Experimental results

When PbAl3(AsO4)(SO4)(OH)6 (hidalgoite, rhombohedral, calculated from X-ray cell) is measured, the density is 4.27 g/cm³.
When KMgCl3(H2O)6 (carnallite, specific gravity, 292.5 K) is measured, the density is 1.6 g/cm³.
When BaMnO4 (Pnma) is measured, the density is 4.85 g/cm³.
Researchers measured MnWO4 (P2/c, hübnerite, from X-ray cell) and found that its density is 7.234 g/cm³.